{"formula": "VS4 (C2/c, at 700 nm, patronite, R2, maximum of anisotropic section)", "source": "measured", "reflectance [%]": 31}
{"formula": "FeAsS (at 700 nm, arsenopyrite, along c)", "source": "measured", "reflectance [%]": 51}
{"formula": "Pb5Sn3Sb2S14 (P-1, at 580 nm, franckeite, R2, higher of two polarisations)", "source": "measured", "reflectance [%]": 37.3}
{"formula": "Co9S8 (Fm-3m, at 540 nm, cobalt pentlandite, natural mineral, some Fe and Ni)", "source": "measured", "reflectance [%]": 57}
{"formula": "Sb (R-3m, at 400 nm, antimony, rhombohedral, R2, higher of two polarisations)", "source": "measured", "reflectance [%]": 73.4}
{"formula": "Fe2O3 (R-3c, hematite)", "source": "measured", "reflectance [%]": 28}
{"formula": "Cu5Te3 (at 580 nm, weissite, R1, lower of the bireflectance pair)", "source": "measured", "reflectance [%]": 31.5}
{"formula": "Ag3AsS3 (proustite, green light, mean over orientations)", "source": "measured", "reflectance [%]": 28}
{"formula": "NiAs2 (Pbca, at 640 nm, pararammelsbergite, R1 of anisotropic section)", "source": "measured", "reflectance [%]": 57.8}
{"formula": "PtSb2 (Pa-3, at 580 nm, geversite)", "source": "measured", "reflectance [%]": 57.8}
{"formula": "UO2 (at 647 nm, 3000 K)", "source": "measured", "reflectance [%]": 15.6}
{"formula": "C (at 222 nm, diamond)", "source": "measured", "reflectance [%]": 21.031}
{"formula": "Al (at 600 nm, polished surface, 298 K)", "source": "measured", "reflectance [%]": 90.5}
{"formula": "FeO (at 589.3 nm)", "source": "measured", "reflectance [%]": 19}
{"formula": "Rh (polycrystal, at 10000 nm, fcc, polished)", "source": "measured", "reflectance [%]": 97.5}
{"formula": "Al (film, at 650 nm, freshly evaporated)", "source": "measured", "reflectance [%]": 90.3}